Laboratory data

Researchers measured Fe (bcc, ferromagnetic, near 570 K, for Fe, 570 K) and found that its activation energy of diffusion is 2.9 eV.
Researchers measured Fe (Fm-3m, fcc, interstitial diffusion, for H) and found that its activation energy of diffusion is 0.45 eV.